Reported measurements

Measurements on Ru (1000 K) yield a resistivity of 28.3 μΩ cm. By experiment, one obtains for Nb0.5Zr0.5 (polycrystal, alloy wire, 273 K) a resistivity of 63 μΩ cm. Measurements on W (film, PECVD film, minimum after annealing) yield a resistivity of 7 μΩ cm. Measurements on Pb (99.73+% pure, 298 K) yield a resistivity of 20.7 μΩ cm. By experiment, one obtains for Tb (at standard temperature, along a) a resistivity of 122 μΩ cm. Measurements on NbN0.89 (300 K) yield a resistivity of 72 μΩ cm. By experiment, one obtains for HoB4 (300 K) a resistivity of 30 μΩ cm. Measurements on Nd (ideal, residual resistivity subtracted, 273 K) yield a resistivity of 56.5 μΩ cm. By experiment, one obtains for V5Ge3 (298 K) a resistivity of 157.1 μΩ cm. By experiment, one obtains for Cu0.925Au0.075 (350 K) a resistivity of 5.65 μΩ cm. Measurements on W (800 K) yield a resistivity of 19 μΩ cm. Measurements on MoSi2 (film, approximate, codeposited, annealed 1000 C) yield a resistivity of 100 μΩ cm. By experiment, one obtains for Pd (291 K) a resistivity of 10.75 μΩ cm. Measurements on Ag (fcc, 273 K) yield a resistivity of 1.45 μΩ cm. Measurements on Ta (Im-3m, bcc, 1200 K) yield a resistivity of 51 μΩ cm. Measurements on Zr (273 K) yield a resistivity of 42 μΩ cm.